Zr0.70Y0.30O1.85 (self-diffusion, for O) | experimental | activation energy of diffusion 1.32 eV
Fe (bcc, for C) | experimental | activation energy of diffusion 0.871 eV
GaP (anomalous diffusion, for Zn, 973 to 1573 K) | experimental | activation energy of diffusion 2.1 eV
Tl (α, for Tl, in the basal plane) | experimental | activation energy of diffusion 0.98003 eV